Reported measurements

[measured] Cu2GeTe3 (tetragonal): unit cell = a = 5.96 Å, c = 11.85 Å
[measured] Mg0.8Fe0.2SiO3 (powder, majorite garnet, nominal composition, some Fe3+, trace stishovite): unit cell = a = 11.53 Å, c = 11.45 Å
[measured] CaCO3 (vaterite): unit cell = a = 7.15 Å, c = 16.95 Å
[measured] Ca2NbFeO6 (monoclinic perovskite, simple perovskite subcell): unit cell = a = 3.89 Å, b = 3.88 Å, c = 3.89 Å